Values from experiment

By experiment, one obtains for ZrSiO4 (I41/amd, at 589 nm, zircon, in the basal plane) a refractive index of 2.
By experiment, one obtains for (NH4)2Ni(SO4)2(H2O)6 (at 589 nm, middle principal value) a refractive index of 1.5.
By experiment, one obtains for KAl4(OH)4(AsO4)3(H2O)6 (at 589 nm) a refractive index of 1.6.
By experiment, one obtains for Te (at 589 nm) a refractive index of 3.1.
By experiment, one obtains for LiBr (Fm-3m, at 589 nm, NaCl type, 291 K) a refractive index of 1.8.
By experiment, one obtains for ZnS (at 650 nm, cubic) a refractive index of 2.3.
Measurements on Al2O3 (R-3c, at 589 nm, corundum, ruby, Cr-doped, along c) yield a refractive index of 1.8.
By experiment, one obtains for NH2SO3H (Pbca, at 546.1 nm, least principal value) a refractive index of 1.6.